CsBr2Cl (orthorhombic) was studied experimentally, and its melting point equals 191 °C. Ag4Sn (Mg type (hP2), incongruent) was studied experimentally, and its melting point equals 724 °C. As measured, Y2O3 (cubic, congruent) is found to have a melting point of 2400 °C. YSi2 was studied experimentally, and its melting point equals 1520 °C. As measured, Ta2O5 (α) is found to have a melting point of 1887 °C. As measured, Pt2Sn3 (incongruent) is found to have a melting point of 850 °C. As measured, USn3 (incongruent) is found to have a melting point of 1350 °C. As measured, Na3AlF6 (cubic) is found to have a melting point of 1012 °C. Hg3Tl2Te4 (incongruent) was studied experimentally, and its melting point equals 380 °C. As measured, AgCl (approximate) is found to have a melting point of 455 °C. As measured, NiSe (hexagonal) is found to have a melting point of 980 °C. HgF2 (melts with decomposition) was studied experimentally, and its melting point equals 645 °C. As measured, NiO is found to have a melting point of 1957 °C. ZnS (P63mc, wurtzite, congruent) was studied experimentally, and its melting point equals 1718 °C. As measured, (La0.20Sm0.20Dy0.21Er0.20Nd0.19)2O3 is found to have a melting point of 2456 °C. As measured, PbS is found to have a melting point of 1109 °C. As measured, Ta2O5 (triclinic) is found to have a melting point of 1872 °C. ZnSe was studied experimentally, and its melting point equals 1520 °C. WC was studied experimentally, and its melting point equals 2800 °C. As measured, Na2SO4(H2O)10 (incongruent, decomposes to anhydrous salt) is found to have a melting point of 32.383 °C. As measured, ZrB2 is found to have a melting point of 3190 °C. Sm2S3 (cubic) was studied experimentally, and its melting point equals 1720 °C. As measured, Na is found to have a melting point of 95 °C. Na2SO4(H2O)10 (Glauber's salt, incongruent) was studied experimentally, and its melting point equals 32.4 °C. As measured, UO2 is found to have a melting point of 2842 °C. As measured, BaS3 is found to have a melting point of 554 °C. LaCl3 was studied experimentally, and its melting point equals 859 °C. Os (P63/mmc, hcp) was studied experimentally, and its melting point equals 3000 °C. As measured, Eu (bcc) is found to have a melting point of 822 °C. KN3 (I4/mcm, tetragonal) was studied experimentally, and its melting point equals 350 °C. CdCl2 was studied experimentally, and its melting point equals 565 °C. As measured, MgHg is found to have a melting point of 627 °C.